composition & method & superconducting temperature [K] \\
\hline
YBa2Cu4O8 (ceramic, zero resistance) & experiment & 80 \\
IrSiTh (tI12 (LaPtSi type)) & experiment & 6.5 \\
Nb3Ge (Pm-3n, A15) & experiment & 23 \\
Nb2.5SnV0.5 (Pm-3n, A15) & experiment & 14.2 \\